Experimental results

formula, source, Vickers hardness [kgf/mm²]
Mo0.9324Ir0.0676 (77 K), measured, 730
"PbTe (altaite, natural mineral, mean)", measured, 51
"MoSi2 (tetragonal, microhardness, 50 g load)", measured, 1290
"C (diamond, microhardness)", measured, 10000
"Al2O3 (CVD coating material, average of literature values)", measured, 2100
"AgPb4Sb4S10 (zoubekite, 15.2 g load, average)", measured, 166
"TiB2.3 (film, hexagonal TiB2, r.f. plasma CVD film, HV0.02, excess boron, about 3 at.% Cl)", measured, 1900
"Pt0.946Ga0.054 (2 wt% solute, solution-treated and water-quenched)", measured, 141
"Cu (natural mineral, mean of reported values)", measured, 92
"Al2O3 (R-3c, ceramic, α, sintered, 99.9% pure, 298 K)", measured, 2030
(MnO)0.318(ZnO)0.161(Fe2O3)0.521, measured, 640
"CaCO3 (R-3c, (0001) face, calcite)", measured, 105
"ZrC (Fm-3m, NaCl type, microhardness)", measured, 2600
"Pd (soft state, 99.9% purity)", measured, 40
"Al0.5867Ti0.1688Cr0.2447N (film, fcc solid solution, arc ion plated film, droplet-free area)", measured, 2620
"FeO(OH) (γ, lepidocrocite)", measured, 402
"Al2O3 (ceramic, α, conventionally sintered bulk)", measured, 1900
"PdAsSe (kalungaite, 25 g load, natural mineral)", measured, 438
"Pt (99.99%, vacuum annealed 3 h at 1300 C, 873 K)", measured, 47
"Co90Zr10 (amorphous, 298 K)", measured, 600
"Ti0.861Fe0.037Al0.102 (β, quenched from beta field, composition converted from nominal wt%)", measured, 355
Sn (microhardness), measured, 7
"V0.928Ga0.072 (polycrystal, swaged and annealed, 311 ppm C)", measured, 218
"Co56Cr26C18 (amorphous, 298 K)", measured, 890